{"formula": "Si (293 K)", "source": "experimental", "longitudinal speed of sound [km/s]": 9}
{"formula": "ZrSiO4 (I41/amd, zircon, along [110])", "source": "experimental", "longitudinal speed of sound [km/s]": 8.39}